Reported measurements

W | lab-measured | work function 4.55 eV